| Compound | E_g (eV) |
|---|---|
| NbBe2 | 0 |
| KTiNbO5 | 3.6 |